Measured properties

According to lab measurements, NiO has a static permittivity of 10.

According to lab measurements, Zn1.4Ti0.3Zr0.1Fe1.2O4 (α) has a static permittivity of 37.